compound & method & Néel temperature [K] \\
\hline
La2CuO4 (vacuum annealed, stoichiometric) & experiment & 320 \\
Dy (helix to paramagnet) & experiment & 179 \\
Rb2MnCl4 (I4/mmm, K2NiF4 type) & experiment & 57 \\
Eu (Im-3m, b.c.c., approximate) & experiment & 90 \\
(NH4)2FeCl5(H2O) & experiment & 7.2 \\
CrSb2 (Pnnm, marcasite/loellingite type) & experiment & 273 \\
CeFeAsO (Fe sublattice ordering) & experiment & 137 \\
UAs (Fm-3m, NaCl type, first-order transition, zero field) & experiment & 124.5 \\
Th0.14U0.86Co2Si2 (I4/mmm, polycrystal, ThCr2Si2 type, U moments order, below ferromagnetic ordering of Co moments) & experiment & 50 \\
Er & experiment & 84 \\
UAu2In (Fm-3m, MnCu2Al type) & experiment & 61 \\
CrN (first-order transition) & experiment & 287 \\
ErAs (film, 150 A epitaxial layer buried in GaAs(100)) & experiment & 4.5 \\
NiMn (P4/mmm, CuAu type) & experiment & 1073 \\
SrLaMnO4 & experiment & 128 \\
V8O15 & experiment & 7 \\